Laboratory data

AgCl0.35Br0.65 (mixed crystal at melting minimum; percent composition taken as mol%) | experimental | microindentation hardness 17 kgf/mm²
Al0.9936Cu0.0064 (polycrystal, solid-solution grain in air-cooled alloy, composition from hardness calibration curve, 298 K) | experimental | microindentation hardness 44 kgf/mm²
FeCr2O4 (chromite, natural mineral, mean value) | experimental | microindentation hardness 1206 kgf/mm²
Cr2N (hexagonal) | experimental | microindentation hardness 1570 kgf/mm²
ZrC (Fm-3m, NaCl type) | experimental | microindentation hardness 2560 kgf/mm²
CaMg2 | experimental | microindentation hardness 227 kgf/mm²
YB6 (ceramic, load 100 g) | experimental | microindentation hardness 2575 kgf/mm²
TiC (Fm-3m, B1) | experimental | microindentation hardness 2900 kgf/mm²
Ni (film, electrodeposited from chloride bath at 60 C, direct current, 50 g load) | experimental | microindentation hardness 290 kgf/mm²
TiC (face-centred cubic) | experimental | microindentation hardness 2850 kgf/mm²
GaAs | experimental | microindentation hardness 721 kgf/mm²
B12C (50 g load) | experimental | microindentation hardness 4100 kgf/mm²